La₄FeSb₂S₁₀ ($E_g$ = 1.0 eV) is a semiconductor. The accepted value for the bandgap of K₂Sn₂S₈ is about 2.16 eV.